Reported measurements

Researchers measured Cr0.54Al0.46 (Im-3m, bcc (A2), solid solution at solubility limit) and found that its unit cell is a = 2.94 Å.

When La (Fm-3m, ccp) is measured, the unit cell is a = 5.31 Å.

Researchers measured Pt(NH3)6Cl4(H2O) (triclinic) and found that its unit cell is a = 24 Å, b = 15.25 Å, c = 25.61 Å.

Researchers measured Pu (β, body-centred monoclinic, 463 K) and found that its unit cell is a = 9.28 Å, b = 10.46 Å, c = 7.86 Å.

When In2Se3 (R3m, α, rhombohedral) is measured, the unit cell is a = 4.05 Å, c = 28.77 Å.

Researchers measured Mn2O3 (Ia-3, cubic bixbyite, 375 K) and found that its unit cell is a = 9.42 Å.

Researchers measured Ga3Nb (I4/mmm, D022) and found that its unit cell is a = 3.78 Å, c = 8.71 Å.

Researchers measured LaIrBN (tetragonal) and found that its unit cell is a = 3.85 Å, c = 7.64 Å.

Researchers measured K0.25VO0.75F2.25 (hexagonal bronze, approximate composition) and found that its unit cell is a = 7.35 Å, c = 7.48 Å.

Researchers measured GdCo5 (P6/mmm, CaCu5 type) and found that its unit cell is a = 4.98 Å, c = 3.97 Å.

Researchers measured NaBH4 (Fm-3m, 200 K) and found that its unit cell is a = 6.13 Å.

When K2SrNi(NO2)6 (J2_1 or related cubic structure) is measured, the unit cell is a = 10.51 Å.

Researchers measured MoN (Bh) and found that its unit cell is a = 2.87 Å, c = 2.81 Å.

When PtGe (MnP type) is measured, the unit cell is a = 6.09 Å, b = 5.73 Å, c = 3.7 Å.

Researchers measured FeS (troilite) and found that its unit cell is a = 5.97 Å, c = 11.76 Å.

Researchers measured Cu2AlBO5 (distorted ludwigite type, P21/a setting) and found that its unit cell is a = 9.37 Å, b = 11.78 Å, c = 3.07 Å.

Researchers measured Na3V2(PO4)2F3 (powder, Amam setting) and found that its unit cell is a = 9.03 Å, b = 9.05 Å, c = 10.75 Å.

Researchers measured Cu6WSnS8 (kiddcreekite, cubic) and found that its unit cell is a = 10.82 Å.

When V3O5 (monoclinic, P2/c cell, 298 K) is measured, the unit cell is a = 10 Å, b = 5.04 Å, c = 9.85 Å.

When NaSc(BH4)4 (powder, Cmcm, 298 K) is measured, the unit cell is a = 8.17 Å, b = 11.88 Å, c = 9.02 Å.

When TlSrLaCuO5 (P4/mmm, powder, 1021 type, oxygen content 5+delta) is measured, the unit cell is a = 3.78 Å, c = 8.89 Å.

When BaPtLa2O5 (P4/mbm) is measured, the unit cell is a = 6.91 Å, c = 5.94 Å.

Researchers measured Ta4SiTe4 (orthorhombic) and found that its unit cell is b = 18.28 Å.

Researchers measured Sn2P2S6 (monoclinic, second modification) and found that its unit cell is a = 6.53 Å.